Measured properties

| compound | bond length [Å], lab-measured |
|---|---|
| PCl5 (CsCl type, in octahedral PCl6- ion, for P-Cl) | 2.1 |
| BaNd2ZnO5 (I4/mcm, shortest Ba-O distance, for Ba-O) | 2.9 |
| N2H6SO4 (P212121, N(1)-H(2), uncorrected for riding motion, for N-H) | 1.1 |
| Cu0.70TiS2 (R-3m, AgCrSe2 type, shortest; partly occupied Cu site, for Cu-S) | 2.1 |
| LiSbF6 (for Sb-F) | 1.9 |
| MnNiGe0.95In0.05 (for Ni-Ge, 298 K) | 2.4 |
| AgAuCl4 (C2/c, for Au-Cl) | 2.3 |
| K2OsF6 (for Os-F) | 1.9 |
| FeVO4 (Cmcm, CrVO4-type, shorter V-O1 distance, for V-O) | 1.7 |
| KCd(NCO)3 (Pnma, bridging N, for Cd-N) | 2.5 |
| Ba(B(OH)4)2 (average B-OH distance in tetrahedral B(OH)4 ion, for B-O) | 1.5 |
| MgSO4(H2O)4 (water 1, H1, for O-H) | 0.97 |
| YMnO3 (hexagonal, equatorial Mn-O4, for Mn-O, 298 K) | 2.1 |
| Pr (Im-3m, β, bcc (A2), for Pr-Pr, 1094 K) | 3.6 |
| K3Mn(CN)6 (P21/c, MDO2 monoclinic, C(3)-N(3), for C-N) | 1.2 |
| ReP4 (orthorhombic, metal-metal pair distance, for Re-Re) | 3 |